The valence and conduction bands of AgInSnSe₄ are separated by around 0.94 eV.

It takes 2.34 eV to lift an electron across the band gap of Cs₂Sb₂Sn₃S₁₀.